Laboratory data

Measurements on Mg2SiO4 (β (β-spinel), adiabatic) yield a bulk modulus of 174 GPa.

Measurements on Bi0.5Sb1.5Te3 (initial sample before powdering, 4 mass% excess Te) yield a bulk modulus of 43.7 GPa.

By experiment, one obtains for ThSe (6-coordinated) a bulk modulus of 125 GPa.

Measurements on RbI (Fm-3m, rocksalt, isothermal, from compiled compressibilities, 298 K) yield a bulk modulus of 10.5 GPa.

Measurements on V3O5 (isothermal, linear PV fit) yield a bulk modulus of 269 GPa.

Measurements on CuMn2O4 yield a bulk modulus of 198 GPa.

Measurements on Ga (measurement temperature between 1 and 300 K) yield a bulk modulus of 56.9 GPa.

By experiment, one obtains for CeOs4P12 (Im-3, filled skutterudite, LaFe4P12 type) a bulk modulus of 150 GPa.

Measurements on PbI2 (P-3m1, CdI2 type, adiabatic, Hill average from single-crystal constants, 298 K) yield a bulk modulus of 15.44 GPa.

By experiment, one obtains for Al2O3 (ceramic, typical, >99% Al2O3 sintered ceramic) a bulk modulus of 230 GPa.

By experiment, one obtains for Fe (polycrystal, tube 1, 291 K) a bulk modulus of 154.75 GPa.

By experiment, one obtains for Fe2O3 (R-3c, haematite, K' fixed at 4.0, 298 K) a bulk modulus of 228 GPa.

Measurements on MgSi2O4(OH)2 (phase D, equation-of-state fit below the hardening near 40 GPa) yield a bulk modulus of 173 GPa.

Measurements on Au yield a bulk modulus of 174 GPa.

By experiment, one obtains for WC a bulk modulus of 384 GPa.

Measurements on W (Rydberg-Vinet fit, updated ruby pressure scale, 300 K) yield a bulk modulus of 298.6 GPa.

By experiment, one obtains for NaF (Fm-3m, rocksalt, adiabatic) a bulk modulus of 48 GPa.

By experiment, one obtains for W (adiabatic, from single-crystal elastic constants, 273 K) a bulk modulus of 311.5 GPa.

Measurements on Al4SiO8 (Pbam, mullite, derived from single-crystal elastic constants, 298 K) yield a bulk modulus of 166.5 GPa.

Measurements on W (from single-crystal elastic constants) yield a bulk modulus of 300 GPa.

By experiment, one obtains for TiO2 (P42/mnm, rutile) a bulk modulus of 217.1 GPa.

Measurements on Zr yield a bulk modulus of 91.1 GPa.

Measurements on KF (Fm-3m, rock salt, from stiffness constants) yield a bulk modulus of 31.87 GPa.

By experiment, one obtains for PbMoO4 (I41/a, wulfenite, adiabatic, 298 K) a bulk modulus of 70.8 GPa.